Laboratory data

According to lab measurements, AgCl (effective value at T near half the Debye temperature, calorimetric) has a Debye temperature of 180 K.